Researchers measured Ta (273 K) and found that its heat capacity is 6 cal/(mol K).
Researchers measured AlF3 (mean over range, 288 to 326 K) and found that its heat capacity is 19 cal/(mol K).
Researchers measured (NH4)2HPO4 (298 K) and found that its heat capacity is 45 cal/(mol K).
When Gd (298 K) is measured, the heat capacity is 8.7 cal/(mol K).
Researchers measured BeAl2O4 (298 K) and found that its heat capacity is 25 cal/(mol K).
When Y2(SO4)3 (298 K) is measured, the heat capacity is 63 cal/(mol K).
When Ga (orthorhombic, 293 K) is measured, the heat capacity is 6.2 cal/(mol K).
Researchers measured CoS1.333 (298 K) and found that its heat capacity is 13 cal/(mol K).
When Na4SiO4 (298 K) is measured, the heat capacity is 44 cal/(mol K).
When SiO2 (P42/mnm, stishovite) is measured, the heat capacity is 10 cal/(mol K).
When BaCl2(H2O)2 (273 to 307 K) is measured, the heat capacity is 37 cal/(mol K).
Researchers measured Ni (constant pressure, 293 K) and found that its heat capacity is 6.1 cal/(mol K).